Values from experiment

Re (hexagonal, 298 K) by measurement -> elastic constant C33 683 GPa